Values from experiment

[lab-measured] SiO2 (quartz, natural mineral, along a, 422 K): thermal conductivity = 4.5 W/(m K)
[lab-measured] Al2O3 (773 K): thermal conductivity = 9.1 W/(m K)
[lab-measured] Ba0.08Yb0.09Co4Sb12 (Im-3, 4e+20 carriers per cm³, filled skutterudite, total, n-type, 298 K): thermal conductivity = 3.93 W/(m K)
[lab-measured] Ba8Ga15Si31 (5.6e+20 carriers per cm³, type I clathrate, lattice part, 298 K): thermal conductivity = 1.2 W/(m K)
[lab-measured] Y3Al5O12 (Ia-3d, ceramic, garnet, Nd-doped, approximate value, 298 K): thermal conductivity = 10 W/(m K)
[lab-measured] Cu0.727Zn0.273: thermal conductivity = 114 W/(m K)
[lab-measured] Cu0.7Zn0.3 (70/30 brass): thermal conductivity = 121 W/(m K)
[lab-measured] La2Zr2O7 (Fd-3m, ceramic, pyrochlore, approximate value, 473 K): thermal conductivity = 1.94 W/(m K)